Values from experiment

By experiment, one obtains for Ni0.74Fe0.16Co0.10 (film, thin film, magnetisation perpendicular to current) a resistivity of 33.5 μΩ cm.
By experiment, one obtains for Co (hexagonal, along c, 298 K) a resistivity of 10.3 μΩ cm.
Measurements on Ho (along c, 298 K) yield a resistivity of 59.9 μΩ cm.
By experiment, one obtains for Pb (conductivity, cold pressed, 195 K) a resistivity of 14.1 μΩ cm.
Measurements on Os (printed as conductivity, 273 K) yield a resistivity of 9.09 μΩ cm.
Measurements on TiN (at liquid air temperature) yield a resistivity of 8.13 μΩ cm.
Measurements on YB6 (Pm-3m, CaB6 type) yield a resistivity of 41 μΩ cm.
Measurements on Ba (electrical conductivity, 293 K) yield a resistivity of 36 μΩ cm.
By experiment, one obtains for Os (hcp) a resistivity of 9 μΩ cm.
Measurements on TaC0.85 (298 K) yield a resistivity of 128 μΩ cm.
Measurements on Cd (P63/mmc, hcp, polycrystalline average deduced from single-crystal values, 273 K) yield a resistivity of 6.73 μΩ cm.
Measurements on Mo (293 K) yield a resistivity of 5.58 μΩ cm.
By experiment, one obtains for Al65Cu20Ru15 (icosahedral quasicrystal, electrical conductivity, 298 K) a resistivity of 4000 μΩ cm.
Measurements on Ni (conductivity, high purity, approximate, 300 K) yield a resistivity of 6.85 μΩ cm.
By experiment, one obtains for TiN (cubic, 293 K) a resistivity of 21.7 μΩ cm.
By experiment, one obtains for Al (conductivity, commercial purity 99.5% Al) a resistivity of 2.94 μΩ cm.
By experiment, one obtains for As (rhombohedral) a resistivity of 32 μΩ cm.
Measurements on Au (273 K) yield a resistivity of 2.08 μΩ cm.
Measurements on Ni0.9Co0.1 (solid solution, 10 at.% solute, 273 K) yield a resistivity of 10 μΩ cm.
By experiment, one obtains for Bi (523 K) a resistivity of 260 μΩ cm.
Measurements on Ag (RRR 30, 94 K) yield a resistivity of 0.395 μΩ cm.
Measurements on Cu (oxygen-free high-conductivity) yield a resistivity of 1.7 μΩ cm.
Measurements on Au0.188Pd0.812 (300 K) yield a resistivity of 21.72 μΩ cm.
By experiment, one obtains for Al a resistivity of 2.85 μΩ cm.